When Ta3B4 (orthorhombic, theoretical density) is measured, the density is 13.6 g/cm³.
When MnFe2(PO4)2(OH)2(H2O)8 (P21/c, pseudolaueite) is measured, the density is 2.463 g/cm³.
When Na1.39Mn2.22Ti0.39F7 (Fm-3m, fluorite, directly measured density) is measured, the density is 3.54 g/cm³.
Researchers measured Ca5(PO4)3(OH) (powder, hydroxyapatite) and found that its density is 3.17 g/cm³.
When FeAs2 is measured, the density is 7.38 g/cm³.
When PbO (P4/nmm, litharge) is measured, the density is 9.36 g/cm³.
When SrAl(OH)F4(H2O) (tikhonenkovite, calculated from X-ray cell) is measured, the density is 3.3 g/cm³.
When SiO2 (high tridymite (hexagonal), phase stable at 870-1470 C) is measured, the density is 2.228 g/cm³.